Researchers measured Ni0.66Al0.34(CO3)0.02(SO4)0.15(OH)2(H2O)0.21 (layered double hydroxide) and found that its formation enthalpy is -940.3 kJ/mol. Researchers measured Co3O4 (298 K) and found that its formation enthalpy is -854.11 kJ/mol. When TlBr (Pm-3m, CsCl type) is measured, the formation enthalpy is -173 kJ/mol. Researchers measured NH4Cl (solid, 298 K) and found that its formation enthalpy is -315.6 kJ/mol. Researchers measured BeBr2 (298 K) and found that its formation enthalpy is -355.6 kJ/mol. Researchers measured NiSO4 (298 K) and found that its formation enthalpy is -889.1 kJ/mol. Researchers measured GeO (brown form, 298.15 K) and found that its formation enthalpy is -261.9 kJ/mol. Researchers measured ZnSiO3 (298 K) and found that its formation enthalpy is -1232 kJ/mol. Researchers measured ZnI2 (298 K) and found that its formation enthalpy is -208.2 kJ/mol. When WOCl4 (298.15 K) is measured, the formation enthalpy is -671.11 kJ/mol. When BeF2 (298 K) is measured, the formation enthalpy is -1000 kJ/mol. Researchers measured MnCl2 (trigonal, 298 K) and found that its formation enthalpy is -481 kJ/mol. Researchers measured Ca(H2PO4)2(H2O) (298 K) and found that its formation enthalpy is -3418 kJ/mol. When Co(NH3)6Cl2 is measured, the formation enthalpy is -1005 kJ/mol. Researchers measured Al2O3 (κ, 298.15 K) and found that its formation enthalpy is -1662.3 kJ/mol. Researchers measured NaBr (cubic, 298 K) and found that its formation enthalpy is -361.3 kJ/mol.